Measured properties

Experiment gives LuRhO3 (perovskite, approximate value) a band gap of 2.2 eV.